Pt0.705Pd0.238Rh0.057 (15 wt% Pd, 3.5 wt% Rh) by measurement -> stacking-fault energy 0.115 J/m²
C ((0001) face, graphite, basal plane, anisotropic elasticity analysis) by measurement -> stacking-fault energy 0.00058 J/m²
Ag (Fm-3m, fcc) by measurement -> stacking-fault energy 0.0163 J/m²
Ni (Fm-3m, fcc) by measurement -> stacking-fault energy 0.125 J/m²